Laboratory data

When MnSe is measured, the formation enthalpy is -172 kJ/mol.